Laboratory data

- RbNb2O5F (ceramic, pyrochlore-related, for Rb, 573 to 973 K): activation energy of ionic conduction (measured) 15 kcal/mol